Experimental results

As measured, Na0.40K0.60TaO3 (perovskite, 295 K) is found to have a highest zone-centre phonon of 849 cm⁻¹.
MnF2 (P42/mnm, rutile, E_u LO mode; silent modes not observed, in the basal plane, 300 K) was studied experimentally, and its highest zone-centre phonon equals 530 cm⁻¹.
Rb2ZrF6 (P-3m1, A1g mode; LO frequencies not listed) was studied experimentally, and its highest zone-centre phonon equals 589 cm⁻¹.
KZnF3 (Pm-3m, cubic perovskite, LO mode, B-F stretching) was studied experimentally, and its highest zone-centre phonon equals 474 cm⁻¹.